- BiMnO3 (perovskite): Curie temperature (experimental) 110 K
- NiMnSb (F-43m, C1_b): Curie temperature (experimental) 750 K
- Co2SnO4 (inverse spinel, ferrimagnetic Néel temperature): Curie temperature (experimental) 41 K
- MnP (Pnma, ferromagnetic between 47 and 291 K): Curie temperature (experimental) 291 K
- NdCo4B (P6/mmm): Curie temperature (experimental) 460 K
- Gd0.36Y0.64N (film): Curie temperature (experimental) 17 K
- Fe0.525Cr0.475: Curie temperature (experimental) 756 K
- La0.3Dy0.4Sr0.3MnO3 (perovskite, approximate, from magnetization): Curie temperature (experimental) 110 K
- PrFe11Ti (tetragonal): Curie temperature (experimental) 531 K
- Fe2Cr0.98Mn0.02Al (B2 type, disordered): Curie temperature (experimental) 378 K
- Cr2Te3: Curie temperature (experimental) 172 K
- Pd2MnGe (Heusler): Curie temperature (experimental) 170 K
- Mg1.1Fe1.85Sb0.05O4 (Fd-3m, polycrystal, spinel): Curie temperature (experimental) 650 K
- FeNi3 (Fm-3m, disordered fcc, disordered): Curie temperature (experimental) 858 K
- Tb (P63/mmc, α-cph, from antiferromagnetic state): Curie temperature (experimental) 220 K
- Y3Fe4.5Ga0.5O12 (Ia-3d, polycrystal, garnet): Curie temperature (experimental) 490 K
- (Fe0.40Ni0.60)75P16B6Al3 (amorphous): Curie temperature (experimental) 365 K
- La0.62Pb0.38MnO3 (first of two determination methods): Curie temperature (experimental) 346 K
- PuPt (Cmcm, CrB type, antiferromagnetic at higher temperature, up to 44 K): Curie temperature (experimental) 19 K
- Nd0.5Ca0.05Sr0.45MnO3 (Imma, polycrystal, charge ordering below 144 K): Curie temperature (experimental) 250 K
- La0.7Sr0.3Mn0.9Ti0.1O3: Curie temperature (experimental) 210 K
- EuGd2S4: Curie temperature (experimental) 6 K
- EuB6 (upper of two magnetic transitions): Curie temperature (experimental) 15 K
- PuP (NaCl type): Curie temperature (experimental) 126 K
- La0.67Ca0.33MnO3: Curie temperature (experimental) 267 K
- La0.85Ba0.15Fe0.15Mn0.85O3 (perovskite, at 0.05 T): Curie temperature (experimental) 165 K
- Co: Curie temperature (experimental) 1360 K
- Gd2Ni17 (P63/mmc, polycrystal, Th2Ni17 type): Curie temperature (experimental) 175 K
- La0.7Ca0.3MnO3: Curie temperature (experimental) 245 K
- Dy0.5Er0.5Al2 (listed as T_C or temperature of peak magnetocaloric effect): Curie temperature (experimental) 38 K
- Mn0.667Ga0.333 (tetragonal δ, measured in 4 kOe): Curie temperature (experimental) 748 K
- Ga0.91Mn0.09As (film, 100 nm thick film, about 15% of Mn interstitial): Curie temperature (experimental) 65 K